composition & method & unit cell \\
\hline
Sr2YNbO6 (rock-salt-ordered double perovskite) & experiment & a = 5.79 Å, b = 5.82 Å, c = 8.2 Å \\
Na0.58WO3 (powder, x inferred from lattice constant) & experiment & a = 3.83 Å \\
Ti2Ga (P63/mmc, Ni2In type, approximate composition) & experiment & a = 4.51 Å, c = 5.5 Å \\
EuNbO3 (Pm-3m, cubic perovskite) & experiment & a = 4.03 Å \\
PrMnO3 (orthorhombic perovskite, from nitrate solution, oxygen content not analysed) & experiment & b = 5.79 Å, c = 7.58 Å \\
Rb2SbBr6 (Fm-3m, K2PtCl6 type) & experiment & a = 10.67 Å \\
Ge (cubic) & experiment & a = 5.63 Å \\
NH4Sc(SO4)2 (P321, powder, trigonal, anhydrous alum type) & experiment & a = 5.02 Å \\
BaFe0.5Mo0.5O2.75 (perovskite, pseudocubic subcell, cube root of volume per formula unit) & experiment & a = 4.04 Å \\
W (Pm-3n, β (A15)) & experiment & a = 5.04 Å \\
CoSO4 & experiment & a = 6.52 Å, b = 7.87 Å, c = 5.2 Å \\
Nb5Ga3 (I4/mcm, W5Si3 type) & experiment & a = 10.31 Å, c = 5.07 Å \\